Experimental results

composition	magnetic order (experimental)
Ce3Pd20Si6 (Fm-3m, Cr23C6 type)	antiferromagnetic
Au4Mn (atomically ordered)	ferromagnetic
Ni2MnGa (Fm-3m, L2_1, quenched, L2_1 ordering not suppressed)	ferromagnetic
CoF2	antiferromagnetic
GdCo2	ferrimagnetic
CsMnCl3(H2O)2 (Pcca)	antiferromagnetic
La0.5Ca0.5MnO3 (CE-type, charge-ordered insulator below about 160 K)	antiferromagnetic
LaMn3Cr4O12 (AA'3B4O12 ordered perovskite)	antiferromagnetic
V2WO6 (P42/mnm, tetragonal, noncollinear)	antiferromagnetic
MnAl (τ, ordered face-centred tetragonal, near-stoichiometric composition, metastable, face-centred cell)	ferromagnetic
FeBe5	ferromagnetic
NiI2	antiferromagnetic
HoIr2 (Fd-3m, MgCu2 type)	ferromagnetic
TbB6 (Pm-3m, CaB6 type)	antiferromagnetic
ErNiO3 (orthorhombic)	antiferromagnetic
Nd (double hcp, sinusoidal, spins normal to c)	antiferromagnetic
La0.7Sr0.3MnO3 (rhombohedral perovskite)	ferromagnetic
Fe2O3 (R-3c, hematite, below Morin transition near 265 K; weakly ferromagnetic above)	antiferromagnetic
La0.5Ca0.5MnO3 (below about 160 K; ferromagnetic between about 160 and 220 K)	antiferromagnetic
Cr2Se3 (α)	antiferromagnetic
MnF2 (P42/mnm, rutile, spins along c)	antiferromagnetic
Ca2MnO4 (I41/acd, layered perovskite)	antiferromagnetic
MnBi2Te4 (ferromagnetic layers coupled antiferromagnetically)	antiferromagnetic
Ba3Co2Fe24O41 (hexagonal ferrite)	ferrimagnetic